Values from experiment

According to lab measurements, LiNbO3 (at 1060 nm, along c) has a refractive index of 2.144.

According to lab measurements, Ca2Nb2O7 (at 632.8 nm, least principal value) has a refractive index of 1.97.

In the laboratory, Tl2Mg(SeO4)2(H2O)6 (at 589 nm, Tutton's salt, least principal value) shows a refractive index of 1.625.

According to lab measurements, Be2SiO4 (at 589 nm, phenakite, greatest principal value) has a refractive index of 1.68.

According to lab measurements, K3Cu(CN)4 (at 589 nm, along c) has a refractive index of 1.519.

In the laboratory, K2SO4 (at 434 nm, orthorhombic, greatest principal value) shows a refractive index of 1.5052.

In the laboratory, Si (Fd-3m, at 413 nm, diamond cubic) shows a refractive index of 5.222.

According to lab measurements, Tl2Mg(SO4)2(H2O)6 (at 589 nm, Tutton's salt, least principal value) has a refractive index of 1.5705.

In the laboratory, K2S2O6 (at 589 nm, trigonal, in the basal plane) shows a refractive index of 1.455.

In the laboratory, CsI (at 5000 nm) shows a refractive index of 1.74.

According to lab measurements, CaMgSi2O6 (at 589 nm, diopside, middle principal value) has a refractive index of 1.679.

In the laboratory, Rb2Ni(SO4)2(H2O)6 (at 589 nm, Tutton's salt, least principal value) shows a refractive index of 1.4895.

In the laboratory, KGaGe3O8 (at 589 nm, greatest principal value) shows a refractive index of 1.628.

According to lab measurements, K2CuCl4(H2O)2 (at 589 nm, mitscherlichite, along c) has a refractive index of 1.6133.

According to lab measurements, LuAlO3 (perovskite, 0.10% Ce-doped) has a refractive index of 1.94.

In the laboratory, InAs0.4P0.6 (at 25000 nm) shows a refractive index of 2.75.

According to lab measurements, AlCl3(H2O)6 (at 589 nm) has a refractive index of 1.6.

According to lab measurements, BaSi2O4(OH)2(H2O)2 (at 589 nm, krauskopfite, single value) has a refractive index of 1.587.

In the laboratory, KH2AsO4 (at 486.1 nm, tetragonal, along c) shows a refractive index of 1.5252.

According to lab measurements, GaP (at photon energy equal to the band gap) has a refractive index of 3.45.

In the laboratory, NaH2AsO4(H2O)1 (at 535 nm, least principal value) shows a refractive index of 1.5418.

According to lab measurements, ZnS (at 532 nm, α (hexagonal), in the basal plane) has a refractive index of 2.396.

In the laboratory, Y3Al5O12 (at 4000 nm, Nd-doped, 293 K) shows a refractive index of 1.7602.

In the laboratory, Sm2(SO4)3(H2O)8 (monoclinic, single value listed) shows a refractive index of 1.543.

According to lab measurements, Na2Mg(SO4)2(H2O)4 (at 589 nm, bloedite, greatest principal value) has a refractive index of 1.489.

In the laboratory, SrSO4 (at 589 nm, doped with 0.1 wt% Nd2O3, gel-grown, greatest principal value) shows a refractive index of 1.631.

In the laboratory, CaZn(CO3)2 (at 589 nm, minrecordite, in the basal plane) shows a refractive index of 1.75.

In the laboratory, Al2O3 (R-3c, at 589 nm, corundum, ruby (Cr-doped)) shows a refractive index of 1.76.

According to lab measurements, SiO2 (at 193.583 nm, α, crystalline, along c) has a refractive index of 1.6734.

According to lab measurements, LiNbO3 (at 576 nm, trigonal, along c) has a refractive index of 2.2153.

According to lab measurements, FeSO4(H2O)7 (monoclinic, single value listed) has a refractive index of 1.471.

In the laboratory, GaN (at 546.1 nm) shows a refractive index of 2.397.